Experimental results

formula & method & unit cell \\
\hline
Sr3MgPtO6 (R-3c, powder, K4CdCl6 type) & experiment & a = 9.65 Å, c = 11.12 Å \\
HfC (Fm-3m, NaCl type, 753 K) & experiment & a = 4.63 Å \\